Reported measurements

| compound | cohesive energy [kJ/mol], measured |
|---|---|
| W (sublimation enthalpy to atomic gas at 298 K, 298 K) | 849 |
| Mo (enthalpy of sublimation) | 664 |
| Cu (atomisation enthalpy at 25 C, 298 K) | 337 |
| MnS (298 K) | 774 |
| B2O3 (enthalpy of atomisation at 298.15 K, 298 K) | 3150 |
| W (atomisation enthalpy at 298.15 K, 298 K) | 849 |
| Co (sublimation enthalpy at 298 K, 298 K) | 425 |
| Cs (bcc, standard enthalpy of atomization, 298 K) | 76 |
| Tc (standard enthalpy of atomization, 298 K) | 677 |
| Mg (sublimation enthalpy) | 151 |
| Li (0 K) | 158 |
| Sn (white tin, standard enthalpy of atomisation, 298 K) | 302 |
| P (atomization enthalpy at 0 K, 0 K) | 331 |
| Cu | 339 |
| Li (bcc) | 158 |
| Sn | 302 |
| Pu (atomisation enthalpy at 298 K, 298 K) | 364 |
| Rb (standard sublimation enthalpy at 298 K, 298 K) | 86 |
| Ag (atomisation enthalpy at 298.15 K, 298.15 K) | 284 |
| Cr (bcc, atomization enthalpy at 298 K, 298 K) | 398 |
| Ag (standard enthalpy of sublimation) | 287 |
| Al (atomisation enthalpy at 298.15 K, 298.15 K) | 326 |
| Mg (heat of sublimation) | 147 |
| Pb (standard sublimation enthalpy, 298 K) | 195 |